Cu2S (α, 298.15 K) by measurement -> formation enthalpy -81.17 kJ/mol
TlCl3 (C2/m, monoclinic, 298 K) by measurement -> formation enthalpy -315.1 kJ/mol
NiS (precipitate, second crystalline form, 298 K) by measurement -> formation enthalpy -74.4 kJ/mol
FeCl2 (hexagonal, 298 K) by measurement -> formation enthalpy -341.8 kJ/mol